formula	Seebeck coefficient (measured) [μV/K]
YSi2	-1
Pt (673 K)	-12
Ni3Al (Pm-3m, L1_2, smoothed values, 1000 K)	-6.3
InAs0.95P0.05 (polycrystal, n-type, carriers 5e16 to 5e17 per cm3, 773 K)	-210
Au (873.1 K)	3.7
Au (99.99% pure, 173 K)	1
Ca (100 K)	1.1
W (1273 K)	20
Rb (298 K)	-11
Cd	3.5
Ti (older Pb reference scale, 273 K)	4.5
NbCoSn (4.8e+20 carriers per cm³, n-type, nearly single-phase, directionally solidified, approximate temperature, 900 K)	-250
W (older Pb reference scale, 200 K)	-1.4
SrRuO3 (perovskite, approximate value, 300 K)	35
ZnO (film, 6.8e+19 carriers per cm³, Al-doped, n-type, on Al2O3 (001), 353 K)	-23
CoSb3 (2.2e+17 carriers per cm³, skutterudite, undoped, n-type, 298 K)	-170
TiSe2 (P-3m1, 1e+20 carriers per cm³, C6 (CdI2 type), p-type, semimetal, in the basal plane, 298 K)	20
MnSi1.75 (higher manganese silicide, undoped p-type, typical hole density 2.0-2.5e21 cm-3, along c, 300 K)	200